In the laboratory, GeS (298.15 K) shows a standard entropy of 66 J/(mol K).
In the laboratory, TaCr2 (cubic, 298 K) shows a standard entropy of 88 J/(mol K).
According to lab measurements, OsF6 (cubic, 298 K) has a standard entropy of 246 J/(mol K).
In the laboratory, Fe2TiO4 (ulvöspinel, 298.15 K) shows a standard entropy of 180 J/(mol K).